Reported measurements

| formula | hyperfine field [T], measured |
|---|---|
| CoO (dilute Fe3+ impurity from Co-57 decay, low temperature, for Fe) | 56 |
| Ti0.85Fe0.15O2 (P42/mnm, polycrystal, rutile, sextet 1 of three, for Fe, 4.3 K) | 21.4 |
| FeF2 (Fe2+ site, for Fe) | 34 |
| Fe2O3 (powder, hematite, bulk site, sol-gel powder annealed at 600 C, 48 nm crystallites, for Fe, 298 K) | 51.24 |
| Mg0.75Mn0.5Fe1.75O4 (second of two superimposed spectra, for Fe, 293 K) | 40 |
| Fe2O3 (hematite, red pigment in mural fragment, for Fe, 298 K) | 51.7 |
| Bi0.6Ba0.4Fe0.6Ti0.4O3 (for Fe, 298 K) | 25.4 |
| Fe3O4 (Fd-3m, magnetite, second of two components, for Fe, 295 K) | 46 |
| Fe3Si (DO3, low-field Fe site, extrapolated to 0 K, for Fe, 0 K) | 21 |
| Gd0.8Sm0.2Fe4B4 (Gd site, below magnetic ordering temperature; rare-earth content actually 1+epsilon, for Gd) | 21.8 |
| SrFeO3 (perovskite, single Fe site, for Fe, 4 K) | 33.1 |
| Fe0.8Al0.2 (powder, bcc disordered, mean of distribution, mechanically alloyed 36 h, nanocrystalline, for Fe) | 28 |
| Na3RuO4 (approximate value, for Ru) | 60 |
| Yb2(SO4)3(H2O)8 (effective field, paramagnetic state with slow relaxation, for Yb) | 260 |
| Fe3O4 (Fd-3m, magnetite, octahedral Fe site, for Fe, 295 K) | 46 |
| Fe3O4 (B site, Fe(II, III), for Fe, 298 K) | 46 |
| Fe0.795Ga0.205 (disordered bcc, average, lower-field of two sites, for Fe) | 28.5 |
| Fe3O4 (Fd-3m, powder, magnetite, tetrahedral site, in 1.1 T external field, for Fe, 298 K) | 49.92 |
| Y1.5Gd1.5Al0.6Cr0.6Fe3.8O12 (Ia-3d, powder, garnet, tetrahedral (d) site, for Fe, 298 K) | 34 |
| Fe7(Se0.90Te0.10)8 (average over all sites, for Fe, 15 K) | 23 |
| Gd (Nd impurity in Gd metal, for Nd) | 360 |
| Fe3O4 (magnetite, tetrahedral Fe3+ site, in copper slag, for Fe) | 48 |
| RbFeCl3 (for Fe, 1.3 K) | 4.2 |
| Fe3O4 (magnetite, A-site, stoichiometric, no applied field, for Fe, 300 K) | 49.8 |